Reported measurements

In the laboratory, Dy (4s1/2, for Dy) shows a core-level binding energy of 419 eV. According to lab measurements, Ca10(PO4)6(OH)2 (film, 2p3/2, component in mixed conversion layer, for Ca) has a core-level binding energy of 347.3 eV. According to lab measurements, CdF2 (Fm-3m, fluorite, 4d, charging and energy reference uncertain, for Cd) has a core-level binding energy of 19.15 eV. In the laboratory, WC (1s, for C) shows a core-level binding energy of 282.4 eV. According to lab measurements, ZnO (Zn 2p3/2, for Zn) has a core-level binding energy of 1022 eV. In the laboratory, Mg3Si4O10(OH)2 (talc, 2p, for Mg) shows a core-level binding energy of 50.46 eV. In the laboratory, Ca (L1, for Ca) shows a core-level binding energy of 438 eV. In the laboratory, Pb (4d5/2, for Pb) shows a core-level binding energy of 412.3 eV. According to lab measurements, SnO2 (4p, for Sn) has a core-level binding energy of 90 eV. In the laboratory, SnF2 (3d5/2, C 1s read at 285.8 eV, for Sn) shows a core-level binding energy of 487.3 eV. According to lab measurements, Ni2P (2p3/2, for Ni) has a core-level binding energy of 853.1 eV. According to lab measurements, YBa2Cu3O7 (1s, approximate, clean cleaved surface, for O, 298 K) has a core-level binding energy of 528 eV. According to lab measurements, Na2CO3 (film, O 1s, component of SEI layer on hard carbon, before sputtering, for O) has a core-level binding energy of 531 eV. In the laboratory, K2TiF6 (F 1s, for F) shows a core-level binding energy of 685.1 eV. In the laboratory, BiVO4 (film, 2p1/2, mixed monoclinic and tetragonal film, for V) shows a core-level binding energy of 523.4 eV. In the laboratory, NH4ReO4 (4f7/2, for Re) shows a core-level binding energy of 46.4 eV. In the laboratory, Nd (M4, for Nd) shows a core-level binding energy of 1000 eV. In the laboratory, K2NbF7 (3d5/2, for Nb) shows a core-level binding energy of 209.3 eV. In the laboratory, B (B 1s, referenced to C 1s at 285.0 eV, for B) shows a core-level binding energy of 187.8 eV. According to lab measurements, CeF4(H2O) (3d3/2, Ce(IV) signal, relative to vacuum level, for Ce) has a core-level binding energy of 926.1 eV. In the laboratory, Hf(Si0.5As0.5)As (ZrSiS type, 4f7/2, for Hf) shows a core-level binding energy of 14.8 eV. According to lab measurements, Se76Te20Sb4 (3d3/2, approximate, for Se) has a core-level binding energy of 55.8 eV. In the laboratory, Cu2ZnSnS4 (film, 3d5/2; grown by SILAR, for Sn) shows a core-level binding energy of 486.73 eV. According to lab measurements, NaOH (O 1s, average of database entries, for O) has a core-level binding energy of 532.8 eV.